Reported measurements

Experiments find that CdSiAs2 has a standard entropy of 151 J/(mol K).
Experiment gives UO2 (298 K) a standard entropy of 78 J/(mol K).
Experiment gives AuSb2 (298 K) a standard entropy of 119 J/(mol K).
Experiment gives Cu2Se (298 K) a standard entropy of 130 J/(mol K).